Experimental results

composition	standard entropy (experimental) [cal/(mol K)]
Tb (298.15 K)	17.48
CaAl(AlSi)O6 (Ca-Al pyroxene, 298 K)	35
UN1.73 (body-centred cubic, 298 K)	15.74
UB2 (298 K)	13.17
Ca3N2 (298 K)	25
Pb (298 K)	15.48
BaSiF6 (298 K)	39
PbSe (clausthalite, 298 K)	24.48
KOH (298 K)	19
Na7Hg8 (298 K)	203
B2O3 (amorphous, 298 K)	18.58
BiI3 (298 K)	53.7
Nd (α, 298 K)	16.99
SiO2 (coesite, monoclinic, 298 K)	9.65
PbSe (Fm-3m, clausthalite, 298.15 K)	24.48
KCl (298 K)	19.7
PbO (yellow, 298 K)	16.6
Tl (Solid I, 298 K)	15.35
UO2.33 (β, 298 K)	19.96
TiCl3 (298 K)	34
Co (298 K)	7.2
H3PO4(H2O)0.5 (298.15 K)	30.87
Mn (Solid I, 298 K)	7.65
YC2 (298 K)	13
Ru (close-packed hexagonal)	6.82
Pr2O3 (298 K)	37.9
MnO (manganosite, 298 K)	14.27
SrCl2 (298.15 K)	27.5
K2Al2Si6O16 (high-temperature sanidine, 298 K)	111.2
ZrO2 (nonstoichiometric compound, 298 K)	12.1
MgTiO3 (geikielite, rhombohedral, 298 K)	17.82
Pb3(PO4)2 (298 K)	84.4